Measured properties

composition, source, unit cell
"Pb10Te6O20(OH)14(SO4)(H2O)5 (schieffelinite, orthorhombic)", measured, a = 9.67 Å
"Yb2Si2O7 (keiviite-(Yb), thortveitite type)", measured, "a = 6.84 Å, b = 8.92 Å, c = 4.75 Å"
In2S3 (P-3m1), measured, "a = 3.8 Å, c = 9.04 Å"
AgAsZn (fluorite-derived cubic), measured, a = 5.91 Å
Cu0.5Fe1.25Sn1.25S4 (cubic), measured, a = 10.35 Å
C60 (cubic closest-packed C60), measured, a = 14.17 Å
Na6(SO4)2CO3 (burkeite), measured, "a = 5.17 Å, b = 9.21 Å, c = 7.05 Å"
LuFeO3, measured, "a = 5.21 Å, b = 5.55 Å, c = 7.57 Å"
"Li3Sb (P63/mmc, DO18)", measured, "a = 4.71 Å, c = 8.33 Å"
Ca(OH)2 (portlandite), measured, "a = 3.58 Å, c = 4.89 Å"
"Al2Si2O5(OH)4 (dickite, 298 K)", measured, "a = 5.15 Å, b = 8.94 Å, c = 14.74 Å"
Ca0.8Al2.8Si9.2O1.2N14.8 (trigonal), measured, "a = 7.86 Å, c = 5.71 Å"